Values from experiment

La (Fm-3m, ccp, 1160 K) | measured | unit cell a = 5.341 Å
HoInAu2 (Fm-3m, Heusler type, cubic cell doubled relative to CsCl cell, 298 K) | measured | unit cell a = 6.87 Å
ZrTe2 (P-3m1, CdI2 type) | measured | unit cell a = 3.94 Å
Ag2CdGeS4 (orthorhombic, Pmn2_1) | measured | unit cell a = 8.034 Å
KGa3(SO4)2(OH)6 (R-3m, powder, jarosite type, along a) | measured | unit cell a = 7.142 Å
Pu (γ, phase stable above 215 C) | measured | unit cell a = 3.159 Å, b = 5.768 Å, c = 10.162 Å
EuBaSrCu3O6.9 (tetragonal, oxygen content approximate) | measured | unit cell a = 3.844 Å
CdSe (hexagonal, point group 6mm) | measured | unit cell c = 7.011 Å
Fe4(OH)8Cl (R-3m, powder, green rust GR1, interlayer water omitted from formula) | measured | unit cell a = 3.19 Å, c = 23.85 Å
EuAsO4 (I41/amd, zircon) | measured | unit cell a = 7.154 Å, c = 6.395 Å
LiNpF5 (I41/a) | measured | unit cell c = 6.478 Å
Co3S4 (cubic) | measured | unit cell a = 9.4 Å
(UO2)TiNb2O8 | measured | unit cell a = 7.28 Å, b = 12.62 Å, c = 16.02 Å
Rb2KPdF6 (I4/mmm, tetragonal, F-centred cell, F4/mmm, 298 K) | measured | unit cell a = 8.74 Å, c = 9.23 Å
La0.67Ba0.22Sr0.11Mn0.7Fe0.3O3 (powder, orthorhombic perovskite, 298 K) | measured | unit cell a = 5.499 Å, b = 7.802 Å, c = 5.54 Å
CuSiO2(OH)2 (dioptase, phenacite type) | measured | unit cell a = 14.61 Å, c = 7.8 Å
CaSrGaMnO5.035 (brownmillerite) | measured | unit cell a = 5.306 Å, b = 15.771 Å, c = 5.481 Å
PbCe3Nb6Cl15O6 (powder, cubic) | measured | unit cell a = 14.172 Å
Ti9Cr2Ru18B8 (P4/mbm, 298 K) | measured | unit cell a = 17.529 Å, c = 2.962 Å
NaAl3(SO4)2(OH)6 (R-3m, natroalunite, synthesized at 450 C, 99% of stoichiometric water) | measured | unit cell a = 6.979 Å, c = 16.696 Å
Ge | measured | unit cell a = 5.652 Å
Y(Se2O5)NO3(H2O)3 | measured | unit cell a = 6.216 Å, b = 7.083 Å, c = 20.616 Å
K2PdCl4 (P4/mmm, K2PtCl4 type) | measured | unit cell a = 7.05 Å, c = 4.1 Å
W (powder, bcc) | measured | unit cell a = 3.166 Å